composition, source, unit cell
CrB (CrB type (Bf)), measured, "a = 2.97 Å, b = 7.87 Å, c = 2.94 Å"
"GaSe (P63/mmc, hexagonal)", measured, "a = 3.75 Å, c = 15.94 Å"
"Tb2O2Bi (I4/mmm, ThCr2Si2 type)", measured, "a = 3.9 Å, c = 13.32 Å"
"Ni50.7Mn27.7Ga21.6 (Fm-3m, L2_1 cubic austenite)", measured, a = 5.84 Å
"Cs2TiBr6 (Fm-3m, powder, K2PtCl6 type)", measured, a = 10.57 Å
HfO2 (monoclinic), measured, "a = 5.12 Å, b = 5.18 Å, c = 5.29 Å"
(NH4)(VO)2(PO4)2(H2O)3, measured, "a = 6.97 Å, b = 17.66 Å, c = 8.93 Å"
Na2H2P2O6(H2O)6, measured, "a = 14.12 Å, b = 7 Å, c = 12.71 Å"
"NiCr2O4 (Fd-3m, spinel)", measured, a = 8.32 Å
Cr2N (L'3), measured, "a = 2.76 Å, c = 4.46 Å"
Sm2Ni2Ga (Mo2NiB2 type), measured, "a = 5.41 Å, b = 8.4 Å"
YbI2 (CdI2 type), measured, "a = 4.48 Å, c = 6.96 Å"
CsCdInTe3 (monoclinic), measured, "a = 12.52 Å, c = 24.44 Å"
"BeMn(PO4)(OH) (väyrynenite, natural, Mn site about 0.69 Mn, 0.22 Fe)", measured, "a = 4.73 Å, b = 14.53 Å, c = 5.42 Å"
"V3Rh (Pm-3n, A15, long-range order parameter 0.83)", measured, a = 4.76 Å
"ZrO2 (powder, cotunnite (Ortho II), quenched from 20 GPa and 1000 °C, 298 K)", measured, "a = 5.58 Å, b = 3.33 Å, c = 6.47 Å"